[measured] FeCr (sigma, relative to alpha-Fe, one of four inequivalent Fe sites, for Fe, 298 K): isomer shift = -0.43 mm/s
[measured] Au (relative to 197Pt in Pt metal source, for Au, 4.2 K): isomer shift = -1.2 mm/s
[measured] FeF3 (rhombohedral (r-FeF3), relative to metallic iron at 300 K, for Fe): isomer shift = 0.49 mm/s
[measured] Mg0.13Fe0.87SiO3 (Pbca, orthopyroxene, M1 site, against metallic iron at 295 K, for Fe, 77 K): isomer shift = 1.3 mm/s
[measured] FeOOH (feroxyhite (δ'), relative to iron metal; same for both sextets, for Fe, 4.2 K): isomer shift = 0.48 mm/s
[measured] Fe3(P2O7)2 (powder, against alpha-Fe; Fe2+ site, for Fe, 295 K): isomer shift = 1.2 mm/s
[measured] Fe2O3 (R-3c, hematite (α), relative to iron metal, for Fe, 297 K): isomer shift = 0.37 mm/s
[measured] FeN0.111 (Fm-3m, austenite, vs alpha-Fe at room temperature; Fe with two nearest N and N in second shell (ordered-model fit), for Fe): isomer shift = 0.2 mm/s
[measured] ErCoO3 (against K4Fe(CN)6·3H2O, for Fe, 298 K): isomer shift = 0.73 mm/s
[measured] SnF2 (orthorhombic, relative to SnO2, for Sn): isomer shift = 3.3 mm/s
[measured] SnF2 (orthorhombic, relative to alpha-Sn, for Sn): isomer shift = 1.2 mm/s
[measured] FeSiO3 (P21/c, powder, clinoferrosilite, M1 site, Fe2+, relative to alpha-Fe, for Fe, 298 K): isomer shift = 1.2 mm/s
[measured] SnO2 (against beta-Sn at room temperature, for Sn): isomer shift = -2.5 mm/s
[measured] Al4(Fe(CN)6)3 (relative to metallic iron, for Fe, 80 K): isomer shift = -0.08 mm/s
[measured] FeCl3(H2O)6 (relative to alpha-Fe, for Fe, 298 K): isomer shift = 0.45 mm/s
[measured] Ba0.1La0.9CoO3 (relative to Fe metal; low-energy line, low-spin trivalent and tetravalent sites, for Fe, 407 K): isomer shift = 0.12 mm/s